copper manganese tin sulfide
Band gap: 1.59 eV

bismuth sulfide (Bi2S3)
Band gap: 1.3 eV